Reported measurements

Ti (P63/mmc, alpha (hcp), high-purity, electron beam melted) | experimental | superconducting temperature 0.42 K
Ge10Ir4Y5 (tP38 (Co4Sc5Si10)) | experimental | superconducting temperature 2.62 K
TmBa2Cu3O7 (oxygen content 7-delta) | experimental | superconducting temperature 86 K
K2CsC60 | experimental | superconducting temperature 24.5 K
Nb0.8Au0.2 (Pm-3n, A15, arc-melted) | experimental | superconducting temperature 8.4 K
CoZr2 (I4/mcm, CuAl2 type) | experimental | superconducting temperature 5.5 K
Bi2Sr2CaCu2O8 (Bi-2212, annealed in N2 at 500 C, oxygen deficient) | experimental | superconducting temperature 89 K
W (nominal value) | experimental | superconducting temperature 0.015 K